Reported measurements

In the laboratory, CuCl2 (C2/m, at 3 MHz) shows a static permittivity of 10.

In the laboratory, SiO2 (amorphous, fused silica) shows a static permittivity of 3.82.

According to lab measurements, Y2BaCu0.25Ni0.75O5 (ceramic, at 12.5 GHz) has a static permittivity of 8.6.

According to lab measurements, CaSO4 (anhydrite, mean value for natural mineral) has a static permittivity of 6.5.

In the laboratory, KCl0.78Br0.22 (298 K) shows a static permittivity of 4.87.

In the laboratory, S (orthorhombic, static (infinite wavelength), along a) shows a static permittivity of 3.65.

In the laboratory, Ba(Co0.3Y0.05Nb0.65)O3 (ceramic, microwave frequency) shows a static permittivity of 37.

According to lab measurements, SiO2 (film, MFI zeolite, pure-silica zeolite, polycrystalline seeded growth film) has a static permittivity of 3.1.

According to lab measurements, BaTiO3 (tetragonal 4mm, constant stress (unclamped), along c) has a static permittivity of 168.

According to lab measurements, Ca0.4Sm0.6Mg0.3Ti0.7O3 (ceramic, at 5.3 GHz) has a static permittivity of 31.

According to lab measurements, BaTiO3 (small-signal, approximate, below Curie temperature, along c) has a static permittivity of 150.

In the laboratory, Ba(Mg0.3183Ta0.67)O3 (ceramic, at microwave frequency, Mg-deficient nominal composition) shows a static permittivity of 25.1.

In the laboratory, RbF (290 K) shows a static permittivity of 6.48.

According to lab measurements, BaTiO3 (perovskite, ferroelectric phase, single-domain, approximate, along c, 298 K) has a static permittivity of 160.

According to lab measurements, Ba2NaNb5O15 (constant stress, along b) has a static permittivity of 228.

According to lab measurements, Li2MoO4 (ceramic, microwave, conventionally sintered, 95.5% dense) has a static permittivity of 5.5.